Ce0.95Ca0.05O1.95 (ceramic, low-temperature range, from sigma*T, vacancies associated with Ca, for O, 573 to 873 K) was studied experimentally, and its activation energy of ionic conduction equals 0.73 eV.
As measured, (ZrO2)0.9(Yb2O3)0.1 (from conductivity in air, for O, 923 to 1093 K) is found to have an activation energy of ionic conduction of 1 eV.
As measured, Zr0.80Ca0.20O1.80 (cubic fluorite, extrinsic, high-temperature range, for O, 1623 to 1923 K) is found to have an activation energy of ionic conduction of 0.63 eV.
As measured, SiO2 (amorphous, film, activation energy of ion drift mobility in bulk oxide, for K) is found to have an activation energy of ionic conduction of 1.09 eV.
As measured, AgI (powder, 0.14 um emulsion grains, surface-generated interstitials, for Ag) is found to have an activation energy of ionic conduction of 0.45 eV.
As measured, Th0.93Ca0.07O1.93 (ceramic, fluorite, total conductivity in air, above 1100 C, for O) is found to have an activation energy of ionic conduction of 1.09 eV.
KBO2 (superionic high-temperature region, from log(sigma_i T) vs 1/T, 960 to 1120 K) was studied experimentally, and its activation energy of ionic conduction equals 0.4 eV.
As measured, NaUO2PO4(H2O)3 (II, for Na) is found to have an activation energy of ionic conduction of 0.8 eV.
As measured, Th0.96Ca0.04O1.96 (ceramic, fluorite, total conductivity in air, below 1100 C, for O) is found to have an activation energy of ionic conduction of 1.17 eV.
As measured, (HfO2)0.9(Y2O3)0.1 (cubic, low-temperature range, from rho = A exp(E/kT), for O) is found to have an activation energy of ionic conduction of 1.2 eV.
As measured, NaAl11O17 (P63/mmc, β-alumina, for Na) is found to have an activation energy of ionic conduction of 0.15 eV.
LiBr (extrinsic, low-temperature range, 303 to 573 K) was studied experimentally, and its activation energy of ionic conduction equals 0.5558 eV.
RbCl (intrinsic, vacancy contribution, for Cl) was studied experimentally, and its activation energy of ionic conduction equals 1.98 eV.
NH4Cl (CsCl type, extrinsic, proton conduction, for H) was studied experimentally, and its activation energy of ionic conduction equals 0.15 eV.
As measured, Li1.4Al0.4Ti1.6(PO4)3 (ceramic, NASICON-type, melt-quenched glass-ceramic, for Li) is found to have an activation energy of ionic conduction of 0.52 eV.
As measured, La10Si5FeO26.5 (P63/m, apatite, for O, 873 to 1073 K) is found to have an activation energy of ionic conduction of 0.75 eV.